Experimental results

According to lab measurements, C (diamond) has a valence band width of 24.2 eV.
In the laboratory, GaAs (Γ1 valence band bottom to band top) shows a valence band width of 13.8 eV.
In the laboratory, InSb shows a valence band width of 11.7 eV.
In the laboratory, Ga2O3 (C2/m, β, approximate total width, UHV-cleaved surface) shows a valence band width of 8 eV.
According to lab measurements, TiO2 (I41/amd, anatase, O 2p band) has a valence band width of 4.7 eV.
According to lab measurements, InAs (F-43m, zincblende, lowest s-like valence band at zone centre, relative to valence band maximum) has a valence band width of 12.3 eV.
In the laboratory, SiO2 (total width at half maximum, approximate) shows a valence band width of 10.2 eV.
In the laboratory, In2O3 (full valence band width at half height) shows a valence band width of 6 eV.